Values from experiment

| formula | Debye temperature [K], lab-measured |
|---|---|
| Mg2Si (300 K) | 450 |
| HfZn2 (cubic Laves phase (MgCu2 type), at 0 K, zero field, calorimetric) | 289 |